Experimental results

Researchers measured CuFe2O4 (polycrystal, 473 K) and found that its saturation magnetisation is 0.207 T.